[experimental] La1.8Sr0.2Cu0.98Mn0.02O4 (onset, oxygen content 4-y): superconducting temperature = 32 K
[experimental] YBa2Cu3O6.92 (optimally doped, approximate): superconducting temperature = 92 K
[experimental] Ti0.1Nb0.9 (Im-3m, bcc): superconducting temperature = 9.5 K
[experimental] Pb2Sr2Y0.5Ca0.5Cu3O8 (powder, onset, oxygen content 8+z): superconducting temperature = 72 K
[experimental] Tl2Ba2Ca2Cu3O10 (ceramic, powder pellet): superconducting temperature = 125 K
[experimental] YBa2(Cu0.995Zn0.005)3O7: superconducting temperature = 87 K
[experimental] Ag0.24In0.22Sn0.18Sb0.14Pb0.19Te1.03 (Fm-3m, NaCl-type): superconducting temperature = 1.4 K
[experimental] Cu2Ba2Ca3Cu4O12 (Cu-2234, highest reported, nominal oxygen content): superconducting temperature = 113 K